Measured properties

Ni was studied experimentally, and its heat of fusion equals 17.79 kJ/mol. Ag was studied experimentally, and its heat of fusion equals 10.56 kJ/mol. As measured, Li4SiO4 is found to have a heat of fusion of 31.13 kJ/mol. Na (Im-3m, bcc) was studied experimentally, and its heat of fusion equals 2.64 kJ/mol. Ne (solid, at triple point) was studied experimentally, and its heat of fusion equals 0.346 kJ/mol. Pt was studied experimentally, and its heat of fusion equals 22 kJ/mol. As measured, Sn (white) is found to have a heat of fusion of 7.196 kJ/mol. As measured, NpF6 is found to have a heat of fusion of 17.6 kJ/mol. LiBO2 was studied experimentally, and its heat of fusion equals 33.8 kJ/mol. KNO3 was studied experimentally, and its heat of fusion equals 9.94 kJ/mol. As measured, HBr (cubic) is found to have a heat of fusion of 2.406 kJ/mol. As measured, GdCl3 is found to have a heat of fusion of 40.71 kJ/mol. As measured, RbHSO4 is found to have a heat of fusion of 12.8 kJ/mol. Tl2O3 was studied experimentally, and its heat of fusion equals 51.9 kJ/mol. As measured, Na2SiO3 is found to have a heat of fusion of 51.8 kJ/mol. As measured, Cu (fcc) is found to have a heat of fusion of 13.1 kJ/mol. SO3 (β) was studied experimentally, and its heat of fusion equals 10.33 kJ/mol. SrBr2 was studied experimentally, and its heat of fusion equals 10.13 kJ/mol. Ge was studied experimentally, and its heat of fusion equals 38.6 kJ/mol. K was studied experimentally, and its heat of fusion equals 2.39 kJ/mol. As measured, Sn (white tin) is found to have a heat of fusion of 7.2 kJ/mol. As measured, Ne (solid) is found to have a heat of fusion of 0.3 kJ/mol. KBr was studied experimentally, and its heat of fusion equals 26.52 kJ/mol. K4P2O7 was studied experimentally, and its heat of fusion equals 58.58 kJ/mol.